BaSO4 (barite) | experimental | birefringence 0.011
Mg2SiO4 (at 589 nm, forsterite) | experimental | birefringence 0.035
MnO(OH) (at 589 nm, manganite) | experimental | birefringence 0.28
Ca4B5Si3O15(OH)5 (P21/c, at 589 nm, bakerite, natural sample) | experimental | birefringence 0.03